Ta2AlC (MAX phase) was studied experimentally, and its bulk modulus equals 251 GPa.

W (approximate value) was studied experimentally, and its bulk modulus equals 310 GPa.

As measured, Rb (bcc) is found to have a bulk modulus of 3.144 GPa.

Si (Fd-3m, diamond) was studied experimentally, and its bulk modulus equals 97.82 GPa.

As measured, CsI (Pm-3m, CsCl structure) is found to have a bulk modulus of 11.89 GPa.

As measured, FeCO3 (siderite, isotropic polycrystalline average) is found to have a bulk modulus of 123.7 GPa.

As measured, CoSb3 (Im-3, skutterudite, 99% dense, 298 K) is found to have a bulk modulus of 90 GPa.

AgCl (295 K) was studied experimentally, and its bulk modulus equals 41.7 GPa.

Ge (298 K) was studied experimentally, and its bulk modulus equals 74.9 GPa.

Be (polycrystal, grade I-701-H) was studied experimentally, and its bulk modulus equals 115 GPa.

As measured, Rb (isothermal) is found to have a bulk modulus of 2.301 GPa.

As measured, H2O (P63/mmc, polycrystal, ice Ih, adiabatic, 260 K) is found to have a bulk modulus of 9.2 GPa.